Reported measurements

Researchers measured NaCl (vacancy-pair contribution, for Na) and found that its activation energy of diffusion is 2.35 eV. Researchers measured SiO2 (amorphous, silica glass, for Ne, 903 to 1257 K) and found that its activation energy of diffusion is 0.4141 eV. Researchers measured InAs (interstitial diffusion, low concentration limit, for Cu) and found that its activation energy of diffusion is 0.52 eV. When Si (for Sn) is measured, the activation energy of diffusion is 4.25 eV.